| formula | superconducting temperature [K], measured |
|---|---|
| TlMg | 2.75 |
| La3Rh4Pb13 (Pr3Rh4Sn13 type, cP40) | 2.2 |